Reported measurements

Nb (heat of sublimation at 25 C, 298 K) | measured | cohesive energy 173 kcal/mol
Tm (heat of vaporization at 0 K, 0 K) | measured | cohesive energy 56 kcal/mol
Be (heat of atomisation at 298 K and 1 atm, 298 K) | measured | cohesive energy 78 kcal/mol
Ca (heat of atomisation at 298 K, 298 K) | measured | cohesive energy 42 kcal/mol